Measured properties

Experiment gives BeO (ceramic, 99.5% BeO, 298 to 423 K) a linear thermal expansion coefficient of 4.4 10⁻⁶/K.
Experiments find that LaB6 (ceramic, cubic) has a linear thermal expansion coefficient of 6.4 10⁻⁶/K.
Experiments find that AlSb (polycrystal, 194 K) has a linear thermal expansion coefficient of 3.4 10⁻⁶/K.
Experiments find that Ir (293 K) has a linear thermal expansion coefficient of 6.4 10⁻⁶/K.
Experiments find that LiZr2P3O12 (along c) has a linear thermal expansion coefficient of 18 10⁻⁶/K.
Experiment gives AgGaTe2 (I-42d, powder, chalcopyrite, average over axes, 667 K) a linear thermal expansion coefficient of 6 10⁻⁶/K.
Experiments find that Ti (P63/mmc, polycrystal, α, hcp, commercially pure, ASTM Grade 1, 293 to 373 K) has a linear thermal expansion coefficient of 8.7 10⁻⁶/K.
Experiment gives La2NiO4 (Ruddlesden-Popper, oxygen-excess La2NiO4+delta) a linear thermal expansion coefficient of 13 10⁻⁶/K.